InSb (at 186000 nm, free-carrier reflectivity minimum, far infrared, 100 K) by measurement -> reflectance 14 %
Os (at 370 nm, native osmium, natural mineral, mean over measurements, unpolarised, in air) by measurement -> reflectance 60.6 %
Co (at 9000 nm, polished, near-normal incidence) by measurement -> reflectance 96.4 %
Hg3(CO3)(OH)(H2O)2 (Pbca, at 546 nm, peterbaylissite, R2, higher of two polarised values, in air) by measurement -> reflectance 11.6 %
Hg3CrO4S2 (P21/c, at 650 nm, edoylerite, higher of two polarisations) by measurement -> reflectance 19.15 %
Cu3SnS4 (I-42m, at 580 nm, kuramite, polished section, natural mineral with minor Fe and Zn) by measurement -> reflectance 26.7 %
Ag2Te (P21/c, at 580 nm, hessite, R1 polarisation) by measurement -> reflectance 38.4 %
Cr (film, at 2000 nm, electrodeposited, 100 um thick) by measurement -> reflectance 70 %
CuSbS2 (Pnma, at 640 nm, chalcostibite, R1, natural mineral) by measurement -> reflectance 34.3 %
Mo (at 1500 nm, polished, arc melted, relative to magnesium carbonate, 9° incidence, 298 K) by measurement -> reflectance 80 %
NiSb (breithauptite, white light, natural mineral, mean value) by measurement -> reflectance 49.9 %
Cu (film, at 10000 nm, evaporated film) by measurement -> reflectance 98.8 %
Sb2S3 (at 400 nm, stibnite, mean over grains, unpolarised, in air) by measurement -> reflectance 38.6 %
MoS2 (molybdenite, green light, in the basal plane) by measurement -> reflectance 36 %
Pt (film, at 10000 nm, normal incidence, mirror coating) by measurement -> reflectance 96.2 %
PdSbSe (P213, at 650 nm, milotaite, synthetic) by measurement -> reflectance 48.2 %
FeAsS (P21/c, arsenopyrite, visible light) by measurement -> reflectance 54 %
Pt (at 193 nm) by measurement -> reflectance 25 %
Bi2Te3 (R-3m, at 400 nm, tellurobismuthite, R1 of bireflectance pair, polished section) by measurement -> reflectance 58.6 %
InP (at 206.6 nm, calculated from measured dielectric constants) by measurement -> reflectance 46.1 %
Pt (at 540 nm) by measurement -> reflectance 63 %
CdS (at 39900 nm, reststrahlen peak maximum, 298 K) by measurement -> reflectance 91 %
Pt (film, at 650 nm, freshly evaporated mirror coating) by measurement -> reflectance 76.4 %
V7S8 (P3221, at 400 nm, eliopoulosite, natural mineral, ordinary ray, in the basal plane) by measurement -> reflectance 32 %